Reported measurements

P (amorphous) was studied experimentally, and its heat capacity equals 22 J/(mol K).
AlO(OH) (diaspore, 298.15 K) was studied experimentally, and its heat capacity equals 53.1 J/(mol K).
As measured, SeO2 is found to have a heat capacity of 58 J/(mol K).
As measured, Ag (298 K) is found to have a heat capacity of 24.4 J/(mol K).
Zr (mean over temperature range, 273 to 373 K) was studied experimentally, and its heat capacity equals 25.2 J/(mol K).
As measured, Fe3Al2Si3O12 (almandine, 298.15 K) is found to have a heat capacity of 343.29 J/(mol K).
Na2CrO4 (300 K) was studied experimentally, and its heat capacity equals 143.1 J/(mol K).
HgTe (F-43m, sphalerite, 300 K) was studied experimentally, and its heat capacity equals 53.8 J/(mol K).
As measured, Fe2SiO4 (Pnma, fayalite, from refitted calorimetric data, 298 K) is found to have a heat capacity of 131.6 J/(mol K).
As measured, W (298 K) is found to have a heat capacity of 24.9 J/(mol K).
As measured, Ag (Fm-3m, fcc, 298 K) is found to have a heat capacity of 25.351 J/(mol K).
As measured, AlN is found to have a heat capacity of 33.6 J/(mol K).
As measured, MgC2 (298 K) is found to have a heat capacity of 56.2 J/(mol K).
I2 was studied experimentally, and its heat capacity equals 56 J/(mol K).
As measured, Be (300 K) is found to have a heat capacity of 16.58 J/(mol K).
As measured, HgO (300 K) is found to have a heat capacity of 44.14 J/(mol K).
As measured, Zn (298.15 K) is found to have a heat capacity of 25.39 J/(mol K).
Pr (hexagonal close-packed, 273 K) was studied experimentally, and its heat capacity equals 27 J/(mol K).
Rb (Im-3m, bcc, 273 K) was studied experimentally, and its heat capacity equals 28.6 J/(mol K).
P4Se3 (α, 298.15 K) was studied experimentally, and its heat capacity equals 166.2 J/(mol K).
As measured, K (at STP) is found to have a heat capacity of 29.4 J/(mol K).
As measured, Mn (bcc, 293 K) is found to have a heat capacity of 26.4 J/(mol K).
Mo2C (hexagonal, 293 K) was studied experimentally, and its heat capacity equals 69.3 J/(mol K).
As measured, KCl (Fm-3m, rock salt) is found to have a heat capacity of 51.7 J/(mol K).
As measured, AgCl (face centered cubic) is found to have a heat capacity of 50.8 J/(mol K).
As measured, RbBr (Fm-3m, rock salt, 295 K) is found to have a heat capacity of 51.76 J/(mol K).
As measured, K2Cr2O7 (P-1, α, 298.15 K) is found to have a heat capacity of 219.7 J/(mol K).
As measured, Ca is found to have a heat capacity of 26.36 J/(mol K).
Co(NO3)2(H2O)6 (298.15 K) was studied experimentally, and its heat capacity equals 452 J/(mol K).
SiO2 (amorphous, fused silica, mean over 0-100 C, 273 to 373 K) was studied experimentally, and its heat capacity equals 49.8 J/(mol K).
As measured, C (Fd-3m, diamond, CVD diamond, 293 K) is found to have a heat capacity of 6.03 J/(mol K).
Ca2SiO4 (298 K) was studied experimentally, and its heat capacity equals 128.8 J/(mol K).